Measured properties

- Cu (for Si): activation energy of diffusion (lab-measured) 1.7346 eV
- Si (deep tail at 200-500 um, low Au concentration 1e14-1e16 cm-3, for Au): activation energy of diffusion (lab-measured) 0.29 eV